When LiCl (at 43800 nm, reststrahlen peak maximum, 298 K) is measured, the reflectance is 84 %.
Researchers measured CuNiSbS3 (P212121, at 640 nm, lapieite, R2, polished section) and found that its reflectance is 37.3 %.
When K3Fe10S14 (I4/mmm, at 400 nm, bartonite, R2 polarisation, natural mineral) is measured, the reflectance is 18.3 %.
When Hf (at 124 nm, in the basal plane) is measured, the reflectance is 23 %.
Researchers measured Pd3Pb2 (P63/mmc, at 580 nm, plumbopalladinite, NiAs type, Rg, greater principal reflectance, natural mineral) and found that its reflectance is 58.6 %.
Researchers measured Pb4Bi6S13 (at 580 nm, cannizzarite, R1, lower of two polarisations, natural mineral) and found that its reflectance is 48.2 %.
Researchers measured UO2 (Fm-3m, at 470 nm, uraninite, fluorite type, natural mineral, polished section) and found that its reflectance is 16.7 %.
When CuS (P63/mmc, at 700 nm, covellite, polarised, R1 of the R1-R2 pair) is measured, the reflectance is 24.2 %.
When Ag16As2S11 (at 546 nm, pearcite) is measured, the reflectance is 31.9 %.
Researchers measured CaWO4 (I41/a, at 470 nm, scheelite, in the basal plane) and found that its reflectance is 10.2 %.
When HgSb4S8 (C2/c, at 700 nm, livingstonite, R2, maximum for polarised light) is measured, the reflectance is 34.2 %.
When TiN0.6C0.4 (at 650 nm) is measured, the reflectance is 49 %.